Researchers measured Hg (R-3m, A10, between adjacent hexagonal layers, for Hg-Hg) and found that its bond length is 2.999 Å.

Researchers measured NH4LiSO4 (phase II, Li-O(4), uncorrected for thermal motion, for Li-O, 298 K) and found that its bond length is 1.899 Å.

When FeS2 (marcasite, shorter of two Fe-S distances, for Fe-S) is measured, the bond length is 2.235 Å.

Researchers measured BP (zincblende, for B-P) and found that its bond length is 1.97 Å.

Researchers measured ((NH3)4Ru(NH2)2Ru(NH3)4)Cl4(H2O)4 (mean metal-ammonia distance, for Ru-N) and found that its bond length is 2.137 Å.

When NaF (Fm-3m, NaCl structure, half the experimental lattice constant, for Na-F) is measured, the bond length is 2.32 Å.

Researchers measured K2Pt(CN)4Br0.3(H2O)3 (for Pt-Pt) and found that its bond length is 2.89 Å.

Researchers measured KThP3O10 (bridging O, one of four distinct bonds, for P-O) and found that its bond length is 1.55 Å.